formula, source, bond length [Å]
"Ca(HSO4)2(H2SO4)2 (mean S-O (not S-OH) in H2SO4 groups, for S-O)", experimental, 1.431
"ThSiO4 (I41/amd, thorite, zircon type, for Si-O)", experimental, 1.635
"Fe(OH)TeO3(H2O) (sonoraite, shortest Te-O distance, Te(2) site, for Te-O)", experimental, 1.86
"Au (Fm-3m, fcc, for Au-Au, 298 K)", experimental, 2.884
"Mg(OH)2 (CdX2 type (layered), for Mg-O)", experimental, 2.099
"Li6WN4 (P42/nmc, fluorite-derived, Li(2) site, mean over 4 neighbours, for Li-N)", experimental, 2.12
"BaZrF6 (β, A-site (shared-edge) F of ZrF8 dodecahedron, for Zr-F)", experimental, 2.242
"Ca5(PO4)3Br (P63/m, apatite type, shortest P-O distance, for P-O)", experimental, 1.531